Laboratory data

- NiSbS (F1 type (cubic)): unit cell (lab-measured) a = 5.9 Å
- Eu0.013Si5.85Al0.137O0.163N7.837 (P63/m, powder, β-SiAlON (β-Si3N4 type)): unit cell (lab-measured) a = 7.607 Å, c = 2.91 Å
- Na2Fe5Si8O22(OH)2 (riebeckite, 298 K): unit cell (lab-measured) a = 9.77 Å, b = 18.05 Å, c = 5.34 Å
- FeF2 (P42/mnm, rutile): unit cell (lab-measured) a = 4.694 Å, c = 3.31 Å
- Ba2P4O8S4(H2O)10 (triclinic cell): unit cell (lab-measured) a = 8.6 Å, b = 8.904 Å, c = 9.234 Å
- Sr6BP5O20 (tetragonal): unit cell (lab-measured) a = 9.79 Å, c = 19.032 Å
- Zn3(BO3)(PO4) (powder): unit cell (lab-measured) a = 8.435 Å, c = 13.032 Å
- Sn (I41/amd, β, white, tetragonal): unit cell (lab-measured) a = 5.81 Å, c = 3.16 Å
- Pu (β, I2/m cell, phase stable above 125 C): unit cell (lab-measured) a = 9.284 Å, b = 10.463 Å, c = 7.859 Å
- USi (orthorhombic): unit cell (lab-measured) a = 5.65 Å, b = 7.65 Å, c = 3.9 Å
- CuLuPbS3 (orthorhombic): unit cell (lab-measured) a = 3.889 Å, b = 12.92 Å, c = 10.03 Å
- BaH2 (cotunnite, 298 K): unit cell (lab-measured) a = 6.792 Å, b = 4.168 Å, c = 7.858 Å
- Cu0.5Fe0.7Rh1.8S4 (spinel): unit cell (lab-measured) a = 9.83 Å
- Pb4(S2O3)O2(OH)2 (sidpietersite, triclinic): unit cell (lab-measured) c = 11.206 Å
- BrF5 (153 K): unit cell (lab-measured) a = 6.422 Å, b = 7.245 Å, c = 7.846 Å
- NaTbS2 (R-3m, α-NaFeO2 type): unit cell (lab-measured) a = 3.989 Å, c = 19.87 Å
- Cu2ZnSiSe4 (orthorhombic, wurtzite-derived): unit cell (lab-measured) c = 6.455 Å
- PrB6 (Pm-3m, CaB6 type): unit cell (lab-measured) a = 4.133 Å
- VP (P63/mmc, anti-NiAs type, 298 K): unit cell (lab-measured) a = 3.178 Å, c = 6.222 Å
- InSb (F-43m, sphalerite, 298 K): unit cell (lab-measured) a = 6.479 Å
- PbZrO3 (perovskite): unit cell (lab-measured) a = 4.16 Å, c = 4.11 Å
- LaNiO3 (pseudocubic perovskite, pseudocubic cell, approximate): unit cell (lab-measured) a = 3.84 Å
- MgSe (rock-salt): unit cell (lab-measured) a = 5.462 Å
- Pb(Ho0.5Nb0.5)O3 (perovskite, monoclinic): unit cell (lab-measured) a = 4.16 Å